Experiment gives LiNaSiO3 (at 589 nm, middle principal value) a refractive index of 1.557.

Experiment gives SrLaOH(CO3)2(H2O) (at 589 nm, middle principal value) a refractive index of 1.717.

Experiments find that Cu20Pb21Cl42(OH)40 (I4/mmm, at 589 nm, cumengeite, along c) has a refractive index of 1.965.

Experiments find that SiO2 (amorphous, at 500 nm, fused silica, 298 K) has a refractive index of 1.46.

Experiment gives KCa4FSi8O20(H2O)8 (apophyllite, Li light, optically positive sample, in the basal plane) a refractive index of 1.532.

Experiment gives CsI (typical value) a refractive index of 1.79.

Experiment gives Al2O3 (film, at 400 nm, depends on deposition conditions) a refractive index of 1.62.

Experiments find that Sb (at 589 nm) has a refractive index of 2.571.

Experiment gives TiO2 (at 690.7 nm, 298 K) a refractive index of 2.555.

Experiments find that Zn4Si2O7(OH)2(H2O) (at 589 nm, hemimorphite, least principal value) has a refractive index of 1.612.

Experiments find that Sb (film, at 195 nm, evaporated) has a refractive index of 0.6246.

Experiment gives CaF2 (film, infrared) a refractive index of 1.4.

Experiments find that Na15.6Al15.9Si32.1O96(H2O)16.4 (Ia-3d, powder, at 589 nm, analcite, 298 K) has a refractive index of 1.486.

Experiments find that RbAl(SO4)2(H2O)12 (at 656 nm, alum, relative to air, 280 to 294 K) has a refractive index of 1.4542.

Experiment gives Be2(PO4)(OH)(H2O)4 (at 589 nm, moraesite, least principal value) a refractive index of 1.462.

Experiments find that PbS (at 488 nm, 298 K) has a refractive index of 4.3.